[experimental] Ga (approximate mean): linear thermal expansion coefficient = 18 10⁻⁶/K
[experimental] CaMg(CO3)2 (R-3, dolomite, along a): linear thermal expansion coefficient = 6 10⁻⁶/K
[experimental] NaBrO3 (493 K): linear thermal expansion coefficient = 46.2 10⁻⁶/K
[experimental] Si3N4 (amorphous, film, LPCVD, contains 4-8 at.% H): linear thermal expansion coefficient = 1.6 10⁻⁶/K